Measured properties

KF(H2O)4 by measurement -> melting point 18.5 °C
Fe0.48Al0.52 (Pm-3m, B2) by measurement -> melting point 1250 °C
BBr3 (hexagonal) by measurement -> melting point -46 °C
VSi2 (hP9) by measurement -> melting point 1677 °C
Co2P by measurement -> melting point 1386 °C
BN (hexagonal B12) by measurement -> melting point 2730 °C
Ag (freezing point in inert atmosphere) by measurement -> melting point 962 °C
CsNiCl3 by measurement -> melting point 758 °C
GeFeSeTe (cubic, congruent) by measurement -> melting point 875 °C
Y3Sc2Ga3O12 (Ia-3d, garnet, Cr,Nd-doped) by measurement -> melting point 1850 °C
CS2 by measurement -> melting point -111.5 °C
Eu by measurement -> melting point 816 °C
H2SeO4(H2O) (Pbca, orthorhombic) by measurement -> melting point 26 °C
V3Si by measurement -> melting point 1935 °C
UB2 (P6/mmm, AlB2 type) by measurement -> melting point 2365 °C
BaSO4 (approximate) by measurement -> melting point 1580 °C